GGG (Gd3Ga5O12)'s band gap is around 5.7 eV.

Y2GdSbO7 is a semiconductor with a band gap of 2.44 eV.